Reported measurements

| composition | shear modulus [GPa], measured |
|---|---|
| Y3Al5O12 ((111) face) | 113.8 |
| B4C (ceramic, sintered and HIPed, porosity below 0.5%, 22.5 mass% C (slight carbon excess)) | 183 |
| Yb (β, 298 K) | 9.9 |
| TiNiSn (polycrystal, half-Heusler, isotropic polycrystal, printed as c44) | 67.5 |
| Fe (polycrystal, electrolytic iron) | 82 |
| Pd (Fm-3m, fcc) | 40.4 |
| Au (300 K) | 29.6 |
| Bi | 12.85 |